Researchers measured BaSO4 (melts with decomposition) and found that its melting point is 1580 °C.
When H2O (ice, in air-saturated water, 1 atm, 1948 scale) is measured, the melting point is 0 °C.
Researchers measured NbC and found that its melting point is 3520 °C.
Researchers measured Cd2Sb2Se3Te2 (incongruent) and found that its melting point is 635 °C.
When AgBr (bromyrite) is measured, the melting point is 432 °C.
Researchers measured Y2Si2O7 (P21/c, ceramic, γ) and found that its melting point is 1780 °C.
Researchers measured Dy(BrO3)3(H2O)9 and found that its melting point is 75 °C.
Researchers measured BaMg2 and found that its melting point is 607 °C.
When SnBi2Te4 (trigonal, incongruent) is measured, the melting point is 600 °C.
When P (molecular P4 form) is measured, the melting point is 44 °C.
When Re2O7 (approximate) is measured, the melting point is 300 °C.
When NbO is measured, the melting point is 1940 °C.
Researchers measured TiB2 (hexagonal) and found that its melting point is 3220 °C.
Researchers measured LaZn (congruent) and found that its melting point is 815 °C.
When KHS (orthorhombic) is measured, the melting point is 455 °C.
When LiRbF2 (incongruent) is measured, the melting point is 465 °C.
Researchers measured Sn3Zr5 and found that its melting point is 1980 °C.
When Be (β, bcc) is measured, the melting point is 1280 °C.
Researchers measured Co and found that its melting point is 1490 °C.
Researchers measured Ca2SiO4 (α) and found that its melting point is 2130 °C.
When P (molecular form) is measured, the melting point is 44 °C.
Researchers measured CaF2 (cubic, Eu-doped scintillator) and found that its melting point is 1420 °C.
Researchers measured SrCdGeS4 (orthorhombic, congruent) and found that its melting point is 958 °C.
When BaAl2Si2O8 (monoclinic celsian) is measured, the melting point is 1720 °C.
When NbF5 is measured, the melting point is 80 °C.
Researchers measured RhAs3 (Im-3, skutterudite) and found that its melting point is 1000 °C.
Researchers measured K3Lu(SO4)3 (incongruent) and found that its melting point is 950 °C.
When FeB is measured, the melting point is 1590 °C.
When InCl is measured, the melting point is 216 °C.
Researchers measured K0.5Na0.5NO3 (solid solution at melting-curve minimum) and found that its melting point is 223 °C.
When BaS3 is measured, the melting point is 554 °C.
Researchers measured CsBa2Br5 (incongruent) and found that its melting point is 642 °C.